Reported measurements

By experiment, one obtains for Zr (Im-3m, polycrystal, β, for Ta, 1173 to 1473 K) a diffusion prefactor D0 of 5e-05 cm²/s.